compound	elastic constant C23 (experimental) [GPa]
Ba2NaNb5O15 (orthorhombic 2mm)	52
CoSO4(H2O)7 (monoclinic, 298 K)	15.8
CaMgSiO4 (monticellite (olivine), 298 K)	77
U (α, 293 K)	107